Experimental results

Co2SiO4 (Pnma, olivine, to modified spinel, 1473 K) was studied experimentally, and its transition pressure equals 73 kbar.

As measured, Cs (Im-3m, bcc, to fcc, 298 K) is found to have a transition pressure of 21.5 kbar.

Ge (shock stress, first transition, along [100]) was studied experimentally, and its transition pressure equals 117 kbar.

As measured, PbF2 (Fm-3m, fluorite, to alpha-PbCl2 type structure, 296 K) is found to have a transition pressure of 4.8 kbar.